formula, source, linear thermal expansion coefficient [10⁻⁶/K]
"Mg1.76Fe0.24SiO4 (olivine, natural sample, along c, 296 to 1333 K)", experimental, 17.8
BeO (mean from room temperature to between 1205 and 1580 C), experimental, 9.54
"Ti (P63/mmc, α (cph), along a, 301 to 428 K)", experimental, 9.5
"Be (polycrystal, grades I-70-H and I-220-H, 298 K)", experimental, 11.3
"Mg0.4Al2.4O4 (Fd-3m, spinel)", experimental, 5.62
CrB2 (hexagonal), experimental, 11.1
"Al23O27N5 (ceramic, spinel-type ALON, mean value to this temperature, 773 K)", experimental, 6.758
"TiO2 (P42/mnm, rutile, in the basal plane)", experimental, 6.8
Ir (100 K), experimental, 4.11
"NaCrSi2O6 (ureyite, along c, 297 to 873 K)", experimental, 3.9
"SiO2 (amorphous, fused silica, mean linear coefficient, 273 to 1273 K)", experimental, 0.5
"SiC (beta, CVD, 298 K)", experimental, 2.4
CsCl (cubic), experimental, 45
LiF (293 K), experimental, 32
Cd (500 K), experimental, 36
Mg2Si (100 K), experimental, 5.49